Reported measurements

When FeB (congruent) is measured, the melting point is 1650 °C.

Researchers measured MgO (congruent) and found that its melting point is 2827 °C.

Researchers measured GaBr2OH and found that its melting point is 175 °C.

When CrO3 (approximate) is measured, the melting point is 197 °C.

When Pt is measured, the melting point is 1760 °C.

Researchers measured Al2O3 (R-3c, α (corundum), lightly Ti-doped (Ti:sapphire)) and found that its melting point is 2050 °C.

When Na3ZrF7 is measured, the melting point is 830 °C.

Researchers measured (PNCl2)5 and found that its melting point is 41 °C.

When KNbCl6 is measured, the melting point is 396 °C.

Researchers measured YVO4 and found that its melting point is 1825 °C.

Researchers measured Hg3Tl2TeSe3 (incongruent) and found that its melting point is 406 °C.

Researchers measured Mg2Sn (CaF2 type) and found that its melting point is 775 °C.

When Sb2Te3 is measured, the melting point is 618.5 °C.

When Ba(OH)2(H2O)8 (incongruent (peritectic)) is measured, the melting point is 78 °C.

Researchers measured Xe(SbF6)2 and found that its melting point is 60 °C.

Researchers measured HI and found that its melting point is -51 °C.

When Rb2TiBr6 (fcc) is measured, the melting point is 672 °C.

When CsPbBi3Se6 (α, orthorhombic) is measured, the melting point is 711 °C.

Researchers measured ZrC and found that its melting point is 3530 °C.

Researchers measured NaHSO4(H2O) and found that its melting point is 60 °C.

When Si is measured, the melting point is 1408 °C.

Researchers measured PuF6 and found that its melting point is 50 °C.

When Ag8SiTe6 (congruent) is measured, the melting point is 870 °C.

Researchers measured Tl2LiGdCl6 (10% Ce-doped) and found that its melting point is 540 °C.